Laboratory data

[measured] Al2O3 (fibre or wire, along its axis): Young's modulus = 379 GPa
[measured] CdS (polycrystal, hexagonal, isotropic average from single-crystal data, 293 K): Young's modulus = 42 GPa
[measured] Co (Fm-3m, β (fcc), 298 K): Young's modulus = 199.7 GPa
[measured] Si3N4 (ceramic, sintered, density 3.13 g/cm3): Young's modulus = 245 GPa
[measured] Al2O3 (ceramic, insulating substrate material): Young's modulus = 310 GPa
[measured] Rh: Young's modulus = 367.26 GPa
[measured] Cs (Im-3m, bcc): Young's modulus = 1.69 GPa
[measured] Cd (293 K): Young's modulus = 62.5 GPa
[measured] NaCl: Young's modulus = 42.76 GPa
[measured] SiC (ceramic, sintered, about 5% porosity): Young's modulus = 470 GPa
[measured] C (Fd-3m, diamond, isotropic polycrystal average): Young's modulus = 1144.6 GPa
[measured] Sm2O3 (293 K): Young's modulus = 183 GPa
[measured] Pt (annealed, 773 K): Young's modulus = 149.1 GPa
[measured] Bi (R-3m): Young's modulus = 33.8 GPa
[measured] SnO2 (298 K): Young's modulus = 236 GPa
[measured] Gd2O3 (cubic, 293 K): Young's modulus = 138 GPa
[measured] Fe75Si10B15 (amorphous, melt-spun wire): Young's modulus = 171 GPa
[measured] Ti (annealed, 298 K): Young's modulus = 107 GPa
[measured] BeO (ceramic, typical substrate value): Young's modulus = 310 GPa
[measured] Zr2SnC (211 MAX phase): Young's modulus = 178 GPa
[measured] Al2O3 (ceramic, medical grade, >99.8% pure): Young's modulus = 400 GPa
[measured] Fe (298 K): Young's modulus = 215 GPa
[measured] SiO2 (amorphous, quartz fibre, 293 K): Young's modulus = 73 GPa
[measured] ZrO2 (ceramic, engineering ceramic): Young's modulus = 210 GPa